Values from experiment

Researchers measured PuOCl (tetragonal) and found that its unit cell is a = 4.012 Å, c = 6.792 Å. Researchers measured BH2ClNH3 (orthorhombic, 150 K) and found that its unit cell is a = 6.703 Å, b = 5.924 Å, c = 8.292 Å. When U3Si (I4/mcm, body-centered tetragonal) is measured, the unit cell is a = 6.017 Å, c = 8.679 Å. When ThC2 (tetragonal, 1723 K) is measured, the unit cell is a = 4.221 Å, c = 5.394 Å. When ZnS (P63mc, 2H wurtzite, pure end member of linear composition fit) is measured, the unit cell is a = 3.823 Å, c = 6.256 Å. When SiI4 is measured, the unit cell is a = 12.01 Å. Researchers measured TlCNO (tetragonal, KN3 type) and found that its unit cell is a = 6.232 Å, c = 7.32 Å. When AsS (realgar) is measured, the unit cell is a = 9.325 Å, b = 13.571 Å, c = 6.587 Å. When Au4In3Sn3 (P63/mmc, Pt2Sn3 type) is measured, the unit cell is a = 4.5 Å, c = 13.11 Å. When Ag2SO4(NH3)4 (P-421c, 298 K) is measured, the unit cell is a = 8.44 Å, c = 6.4 Å. Researchers measured ThRh3 (Pm-3m, polycrystal, AuCu3 type, about 2% off stoichiometry, Rh-poor, 298 K) and found that its unit cell is a = 4.11 Å. Researchers measured AsS (realgar) and found that its unit cell is a = 9.29 Å, b = 13.53 Å, c = 6.57 Å. Researchers measured CdS (F-43m, zincblende) and found that its unit cell is a = 5.835 Å. When KSH (rock-salt type (radical centres), high-temperature phase, above 165 C) is measured, the unit cell is a = 6.62 Å. Researchers measured Fe5C2 (χ) and found that its unit cell is a = 11.59 Å, b = 4.58 Å, c = 5.06 Å. Researchers measured Ra (bcc) and found that its unit cell is a = 5.15 Å. Researchers measured Co (P63/mmc, hcp, 298 K) and found that its unit cell is a = 2.51 Å, c = 4.09 Å. Researchers measured Na6Ca2Al6Si6O24(CO3)2(H2O)3 (cancrinite) and found that its unit cell is a = 12.7 Å, c = 5.1 Å. When PbTa2O6 (orthorhombic, tungsten bronze related) is measured, the unit cell is a = 17.68 Å, b = 17.72 Å. When Zn4Be3(SiO4)3S (genthelvite) is measured, the unit cell is a = 8.109 Å. When KLaF4 (Fm-3m, fluorite) is measured, the unit cell is a = 5.93 Å. Researchers measured NaSrPO4 (NaBaPO4 type) and found that its unit cell is a = 9.27 Å, c = 7.95 Å. Researchers measured Zn2(SeO3)Cl2 (sophiite) and found that its unit cell is a = 10.251 Å, b = 15.223 Å, c = 7.666 Å. When (NH4)3VO2F4 (orthorhombic) is measured, the unit cell is a = 9.126 Å, b = 18.818 Å, c = 6.264 Å. When YCl3 (monoclinic C2/m) is measured, the unit cell is a = 6.92 Å, b = 11.94 Å, c = 6.44 Å. When HLaTiO4 (P4/nmm, deuterated, DLaTiO4) is measured, the unit cell is a = 3.723 Å, c = 12.309 Å. Researchers measured Mn (Im-3m, δ, bcc, 1407 K) and found that its unit cell is a = 3.081 Å. Researchers measured Pr1.105Fe4B4 (rare-earth sublattice subcell of composite structure, 298 K) and found that its unit cell is c = 3.51 Å. Researchers measured TlBF4 (orthorhombic) and found that its unit cell is a = 9.489 Å, b = 5.822 Å, c = 7.415 Å. Researchers measured KPbPS4 (orthorhombic) and found that its unit cell is a = 17.045 Å, b = 6.66 Å, c = 6.473 Å. When Ta11Ge4Te22 (orthorhombic) is measured, the unit cell is c = 3.852 Å. When Cd0.193Mn0.807Se (Fm-3m, NaCl type, CdSe solubility limit at 1100 C) is measured, the unit cell is a = 5.501 Å.